Experimental results

Researchers measured GaS (hexagonal) and found that its unit cell is a = 3.57 Å, c = 15.4 Å.
Researchers measured C60I4 (powder, simple hexagonal) and found that its unit cell is a = 9.96 Å, c = 9.98 Å.
Researchers measured Pb10(PO4)4(SiO4)2 (P63/m, apatite) and found that its unit cell is c = 7.33 Å.
When V15Ni10Si (dodecagonal quasicrystal, period along the twelvefold axis) is measured, the unit cell is c = 4.5 Å.
Researchers measured Na2PbO3 (β, monoclinic Li2SnO3 type) and found that its unit cell is a = 5.68 Å, b = 9.84 Å.
Researchers measured SiO2 (P3221, powder, quartz, phase within coal bottom ash) and found that its unit cell is a = 4.92 Å, c = 5.41 Å.
Researchers measured I2 (orthorhombic (A14)) and found that its unit cell is a = 7.27 Å, b = 9.79 Å, c = 4.79 Å.
Researchers measured BaRuO3 (film, 4H, epitaxial on (111) SrTiO3) and found that its unit cell is a = 5.72 Å, c = 9.53 Å.